Values from experiment

Q: What density has been measured for K2Cr2O7 (P-1, lopezite, synthetic)?
A: 2.69 g/cm³.

Task: give the experimental result for CsF.
Answer: density 4.638 g/cm³

Q: What density has been measured for W (drawn metal fibre)?
A: 19.4 g/cm³.

Task: give the experimental result for PbFe6(SO4)4(OH)12 (R-3m, plumbojarosite, calculated from X-ray cell).
Answer: density 3.71 g/cm³

Q: What density has been measured for Na0.5Ca0.5Al1.5Si2.5O8 (P-1, labradorite)?
A: 2.69 g/cm³.

Q: What density has been measured for HgSe (tiemannite)?
A: 8.19 g/cm³.

Q: What density has been measured for Re (293 K)?
A: 21.04 g/cm³.

Q: What density has been measured for Ru(NH3)5N2Cl2 (cubic)?
A: 1.83 g/cm³.

Q: What density has been measured for Pt0.9357Rh0.0643 (composition converted from weight percent)?
A: 20.9 g/cm³.

Q: What density has been measured for FeO(OH) (lepidocrocite)?
A: 3.9 g/cm³.

Q: What density has been measured for Ca3(PO4)2 (R-3m, γ (tuite structure), synthetic, X-ray density)?
A: 3.469 g/cm³.

Q: What density has been measured for Sn3O2(OH)2 (hydroromarchite, from X-ray cell)?
A: 4.8 g/cm³.

Q: What density has been measured for SiO2 (β-cristobalite (high), high-temperature phase)?
A: 2.2 g/cm³.

Task: give the experimental result for Mo (Im-3m, bcc, 293 K).
Answer: density 10.2 g/cm³

Q: What density has been measured for AgMg (beta', 250 K)?
A: 6.05 g/cm³.

Task: give the experimental result for Pt.
Answer: density 21.36 g/cm³